Experimental results

ZnP2 (P21/c, β, monoclinic, 77 K) | experimental | hole mobility 1000 cm²/(V s)
S (S8 molecular crystal, along perpendicular to (111), 300 K) | experimental | hole mobility 10 cm²/(V s)
ZnO (film, 9.7e+13 carriers per cm³, p-type, N-doped (0.2% NH3 flow), annealed in O2 at 700 C, Hall) | experimental | hole mobility 34.91 cm²/(V s)
Ge (p-type, Ga-doped, 297 K Hall coefficient 410 cm3/C, Hall, 297 K) | experimental | hole mobility 2160 cm²/(V s)
Pb0.98K0.02Te0.70Se0.25S0.05 (4.3e+19 carriers per cm³, Hall, 298 K) | experimental | hole mobility 224.97 cm²/(V s)
BiCuSeO (2.8e+17 carriers per cm³, undoped, p-type, Hall, 473 K) | experimental | hole mobility 91 cm²/(V s)
MnTe (P63/mmc, B8, lattice mobility, approximate) | experimental | hole mobility 50 cm²/(V s)
GeSe (orthorhombic, 300 K) | experimental | hole mobility 100 cm²/(V s)
ZnSiAs2 (I-42d, 4e+15 carriers per cm³, chalcopyrite, approximate maximum value) | experimental | hole mobility 150 cm²/(V s)
Si0.24Ge0.76 (film, 1e+21 carriers per cm³, polycrystalline, heavily boron-doped p-type, CVD at 450 C, Hall) | experimental | hole mobility 7.8 cm²/(V s)
CuAlO2 (3e+20 carriers per cm³, delafossite, small-polaron hopping, carrier density from thermopower model, log pO2 about -3.9, 1013 K) | experimental | hole mobility 0.08 cm²/(V s)
GaP (film, maximum mobility, Hall, 298 K) | experimental | hole mobility 135 cm²/(V s)
Bi2Te3 (rhombohedral, 300 K) | experimental | hole mobility 400 cm²/(V s)
Mg2Ge (lightly doped, 300 K) | experimental | hole mobility 110 cm²/(V s)
Hg5Ga2Te8 (p-type, Hall, 300 K) | experimental | hole mobility 90 cm²/(V s)
C (Fd-3m, film, diamond, B-doped layer on highly oriented diamond film on Si, Hall, 180 K) | experimental | hole mobility 278 cm²/(V s)
Cs3Sb (5e+16 carriers per cm³, p-type, approximate, Hall, 298 K) | experimental | hole mobility 10 cm²/(V s)
GaN (F-43m, zincblende) | experimental | hole mobility 250 cm²/(V s)
InAs (pure material, phonon-limited, 300 K) | experimental | hole mobility 460 cm²/(V s)
Ge (Fd-3m, diamond, intrinsic or unintentionally doped, 300 K) | experimental | hole mobility 1900 cm²/(V s)
InAs0.05Sb0.95 (p-type below 110 K, trap states present, Hall, 15 K) | experimental | hole mobility 175 cm²/(V s)
CdTe (zincblende and wurtzite not distinguished, 300 K) | experimental | hole mobility 80 cm²/(V s)
Si (doped, doping level misprinted in source, 298 K) | experimental | hole mobility 430 cm²/(V s)
ZnO (film, 1.5e+16 carriers per cm³, p-type, nitrogen-doped, grown by chemical vapor deposition, Hall) | experimental | hole mobility 12 cm²/(V s)
Se (α-monoclinic) | experimental | hole mobility 0.2 cm²/(V s)
Te (approximate, Hall, 300 K) | experimental | hole mobility 600 cm²/(V s)
InSb (F-43m, zincblende, approximate, doping below 1e15 cm-3, 77 K) | experimental | hole mobility 9000 cm²/(V s)
Si (typical value, 300 K) | experimental | hole mobility 480 cm²/(V s)
Sn (semiconducting form, 298 K) | experimental | hole mobility 2400 cm²/(V s)
Ge (light doping, 1e14 cm-3, 298 K) | experimental | hole mobility 1900 cm²/(V s)
CuGaTe2 | experimental | hole mobility 60 cm²/(V s)
GaAs (film, 6.4e+18 carriers per cm³, p-type, heavily C-doped epilayer, Hall) | experimental | hole mobility 89 cm²/(V s)